Values from experiment

compound, source, resistivity [μΩ cm]
"Ni (Fm-3m, film, fcc, electrodeposited, Watts bath pH 3.0 at 30 C, columnar grains)", measured, 7.83
"Al (fcc, 293 K)", measured, 2.86
"Pt0.761Ru0.239 (nominal composition, converted from wt%)", measured, 46
"Ti (ideal resistivity, 150 K)", measured, 16.7